Reported measurements

[experimental] CsBr (for Cs): vacancy migration energy = 0.58 eV
[experimental] KCl (for K): vacancy migration energy = 0.73 eV
[experimental] NaCl (for Na): vacancy migration energy = 0.69 eV
[experimental] AgCl (for Ag): vacancy migration energy = 0.3 eV
[experimental] AgBr (Fm-3m, rocksalt, no Debye-Hückel correction, for Ag): vacancy migration energy = 0.34 eV
[experimental] Cu (stage III, quenched-in defects): vacancy migration energy = 0.72 eV
[experimental] KCl (for Cl): vacancy migration energy = 0.82 eV
[experimental] CeO2 (fluorite, irradiated material, for Ce): vacancy migration energy = 2.3 eV
[experimental] Si (high temperature, highly As- and P-doped): vacancy migration energy = 1.3 eV
[experimental] Cu (fcc): vacancy migration energy = 0.69 eV
[experimental] SrTiO3 (approximate, Arrhenius activation energy under applied electric field, for O): vacancy migration energy = 0.7 eV
[experimental] W (Im-3m, bcc, monovacancy): vacancy migration energy = 1.8 eV
[experimental] BaTi0.995Mg0.005O2.995 (ceramic, Mg-doped BaTiO3, from Arrhenius relaxation time, for O, 673 to 773 K): vacancy migration energy = 1.1 eV
[experimental] Si (doubly negative vacancy, cryogenic temperatures): vacancy migration energy = 0.18 eV
[experimental] Mg: vacancy migration energy = 0.48 eV
[experimental] Si (high resistivity, V0 charge state): vacancy migration energy = 0.45 eV
[experimental] Cu (Fm-3m, fcc): vacancy migration energy = 0.71 eV
[experimental] CsCl (anion vacancy, for Cl): vacancy migration energy = 0.3 eV
[experimental] Al: vacancy migration energy = 0.61 eV
[experimental] KI (from doped material, for K): vacancy migration energy = 0.63 eV
[experimental] Al (single vacancy, approximate, after quenching): vacancy migration energy = 0.6 eV
[experimental] GaAs (for As): vacancy migration energy = 4 eV
[experimental] NaCl (anion vacancy motion enthalpy, for Cl): vacancy migration energy = 1 eV